ZrO2 (1573 K) | measured | thermal conductivity 2.1 W/(m K)
Cd (298 K) | measured | thermal conductivity 96.84 W/(m K)